compound, source, bond length [Å]
"In3.33Mo15Se19 (P63/m, shortest Mo-Se distance, for Mo-Se)", experimental, 2.517